According to lab measurements, FeSbO4 (P42/mnm, powder, rutile) has a unit cell of a = 4.639 Å, c = 3.077 Å.
In the laboratory, BaPt(CN)4Br2(H2O)4.5 (P4/mnc) shows a unit cell of a = 9.425 Å, c = 17.085 Å.